compound, source, melting point [°C]
LiSO3F, measured, 360
OsB2, measured, 1870
"CdPr2Se4 (I-43d, Th3P4 type, congruent)", measured, 1427
Ti (commercial purity), measured, 1690
InS, measured, 692
In7SbTe6 (incongruent), measured, 555
InBr (orthorhombic), measured, 285
"SO3 (γ, metastable form)", measured, 16.8
POFBr2, measured, -117
Na3AlF6, measured, 1000
Ca3N2, measured, 1195
AgSbS2 (miargyrite), measured, 510